| formula | bulk modulus [GPa], experimental |
|---|---|
| K (isothermal, 304.7 K) | 3 |
| GaP | 88 |
| SiC (ceramic, hot-pressed) | 217 |
| Au | 167 |
| MgSiO3 (powder, tetragonal garnet, isothermal, pressure derivative assumed 4) | 161 |
| Al2SiO5 (sillimanite, adiabatic, isotropic average, 298 K) | 171 |
| Pd (298 K) | 190 |
| GaN | 188 |
| Mg0.9Fe0.1SiO3 (orthorhombic perovskite, isothermal, third-order Birch-Murnaghan fit, no pressure medium, 298 K) | 266 |
| Au (Vinet fit, 300 K) | 168 |
| MgSiO3 (enstatite (orthorhombic pyroxene), adiabatic, 298 K) | 108 |
| NaBr (cubic, from single-crystal elastic constants, 295 K) | 21 |
| SiO2 (α-cristobalite, adiabatic, 298 K) | 16 |
| Cs (Im-3m, bcc) | 2 |
| PbTe (cubic, from single-crystal elastic constants) | 41 |
| PbS (galena, adiabatic, 298 K) | 59 |